## Gd3Ga5O12 (Ia-3d, garnet, given as specific gravity)
Measured results
density: 7.02 g/cm³

## Cu (normal copper)
Measured results
density: 8.9 g/cm³

## FePO4 (α, trigonal)
Measured results
density: 3.02 g/cm³

## CaSO4(H2O)0.5
Measured results
density: 2.62 g/cm³

## BaAl2Si2O8 (celsian, from cell volume)
Measured results
density: 3.4 g/cm³

## B2O3 (amorphous, glass, 273 K)
Measured results
density: 1.8766 g/cm³

## Zn3N2 (298 K)
Measured results
density: 6.22 g/cm³

## Mn9Zn6Sb2Si4O28 (P-1, yeatmanite, X-ray density)
Measured results
density: 5.04 g/cm³

## IrO2 (tetragonal, 298 K)
Measured results
density: 11.7 g/cm³

## KInP2S7 (calculated from X-ray cell)
Measured results
density: 2.686 g/cm³

## Li0.25Nd0.75Mg0.25Ti0.75O3 (Pnma, perovskite, theoretical density from crystal structure)
Measured results
density: 5.61 g/cm³

## Al6Si2O13 (mullite, 298 K)
Measured results
density: 3.166 g/cm³

## Xe (Fm-3m, ccp, 58 K)
Measured results
density: 3.66 g/cm³

## Ag3SbS3 (R3c, pyrargyrite)
Measured results
density: 5.8 g/cm³

## SnCl2(H2O)2 (P21/c)
Measured results
density: 2.71 g/cm³

## Ag2S (argentite)
Measured results
density: 7 g/cm³

## Pb0.93Sn0.07Se (Fm-3m, NaCl type, 300 K)
Measured results
density: 8.13 g/cm³

## Al20Li20Mg10Sc20Ti30 (polycrystal, single-phase nanocrystalline alloy)
Measured results
density: 2.67 g/cm³

## Be (polycrystal, grades I-70-H and I-220-H, 298 K)
Measured results
density: 1.85 g/cm³

## PbTe (Fm-3m, altaite)
Measured results
density: 8.314 g/cm³

## NaAlSi2O6 (jadeite)
Measured results
density: 3.32 g/cm³

## PbSe (clausthalite, specific gravity)
Measured results
density: 8.1 g/cm³

## Ir (Fm-3m, fcc, 0 K)
Measured results
density: 22.65 g/cm³

## Pu (polycrystal, high-purity metal, vacuum cast and hot pressed, bulk specimen)
Measured results
density: 19.717 g/cm³